compound & method & superconducting temperature [K] \\
\hline
Pb (film) & experiment & 7.15 \\
Ta10Mo5W30Re35Ru20 (tetragonal sigma) & experiment & 4.87 \\
LaIrSi3 (I4mm, BaNiSn3 type) & experiment & 0.9 \\
YB6 (Pm-3m, CaB6 type) & experiment & 7.1 \\
Ga (zero-disorder value) & experiment & 1.08 \\
Tc0.9916Fe0.0084 (hcp) & experiment & 7.15 \\
Al (film, maximum lattice distortion, condensed on helium-cooled surface) & experiment & 3.3 \\
HgBa2CaCu2O6 (Hg1212, approximate value) & experiment & 128 \\